Measurements on PbF2 (α, 298 K) yield a standard entropy of 27 cal/(mol K).
By experiment, one obtains for MgO (298 K) a standard entropy of 6.4 cal/(mol K).
By experiment, one obtains for Fe2TiO4 (ulvöspinel, inverse spinel, 298 K) a standard entropy of 40.36 cal/(mol K).
By experiment, one obtains for AgF (298 K) a standard entropy of 20 cal/(mol K).
By experiment, one obtains for Ce (SOL-C, 298 K) a standard entropy of 16.6 cal/(mol K).
By experiment, one obtains for Yb2O3 (includes estimated entropy below lowest measured temperature, 298.15 K) a standard entropy of 31.8 cal/(mol K).
Measurements on Fe3O4 (magnetite, 298 K) yield a standard entropy of 36.2 cal/(mol K).
Measurements on SnSe2 (derived from dissociation pressure at 360-600 C, 298 K) yield a standard entropy of 28.45 cal/(mol K).
Measurements on SrO2 (298 K) yield a standard entropy of 13 cal/(mol K).
Measurements on Mn7C3 (298 K) yield a standard entropy of 57.1 cal/(mol K).
By experiment, one obtains for ZnBr2(H2O)2 (298 K) a standard entropy of 56.2 cal/(mol K).
Measurements on Fe2TiO5 (298 K) yield a standard entropy of 37.4 cal/(mol K).
By experiment, one obtains for Sm (rhombohedral) a standard entropy of 16.28 cal/(mol K).
By experiment, one obtains for TiB2 (298 K) a standard entropy of 6.8 cal/(mol K).
Measurements on CaSiO3 (pseudowollastonite, 298 K) yield a standard entropy of 20.9 cal/(mol K).
Measurements on Ce yield a standard entropy of 16.7 cal/(mol K).